By experiment, one obtains for FeAsS (P21/c, arsenopyrite) a density of 6.07 g/cm³.
Measurements on Ge0.11As0.22Se0.67 (amorphous) yield a density of 4.488 g/cm³.
By experiment, one obtains for ZnS (P63mc, wurtzite, natural mineral, may contain Fe and Cd) a density of 4 g/cm³.
Measurements on Dy2Si2O7 (powder, type B (triclinic), 293 K) yield a density of 6.06 g/cm³.